Reported measurements

As measured, BeO (ceramic, hot pressed, 773 K) is found to have a thermal conductivity of 63 W/(m K).
As measured, Ge (294 K) is found to have a thermal conductivity of 59 W/(m K).
Bi2Te2.7Se0.3 (polycrystal, n-type, nanograined, ball-milled, hot-pressed and re-pressed, 298 K) was studied experimentally, and its thermal conductivity equals 1.2 W/(m K).
As measured, Pu (γ, 548 K) is found to have a thermal conductivity of 10 W/(m K).
Mg (solid at melting point, 923 K) was studied experimentally, and its thermal conductivity equals 141 W/(m K).
As measured, Cu (99.98% pure, annealed, 200 K) is found to have a thermal conductivity of 430 W/(m K).
BaY2O4 (orthorhombic, 1273 K) was studied experimentally, and its thermal conductivity equals 2 W/(m K).
As measured, Ni3Al (Pm-3m, L1_2, smoothed values, 300 K) is found to have a thermal conductivity of 29 W/(m K).
As measured, U4O9 (ceramic, sintered, 7.5% porosity, 100 K) is found to have a thermal conductivity of 1.1 W/(m K).
Nb3Sn (80 K) was studied experimentally, and its thermal conductivity equals 2.4 W/(m K).
As measured, IrSb3 (skutterudite, lattice part, 298 K) is found to have a thermal conductivity of 16 W/(m K).
Fe3O4 (magnetite, 673 K) was studied experimentally, and its thermal conductivity equals 4 W/(m K).
As measured, ZnO (573 K) is found to have a thermal conductivity of 15 W/(m K).
Pb0.98Na0.02Te(MgTe)0.01 (lattice part, 923 K) was studied experimentally, and its thermal conductivity equals 1.1 W/(m K).
Be (298 K) was studied experimentally, and its thermal conductivity equals 156 W/(m K).
As measured, Si3N4 (ceramic, hot-pressed, 298 K) is found to have a thermal conductivity of 25 W/(m K).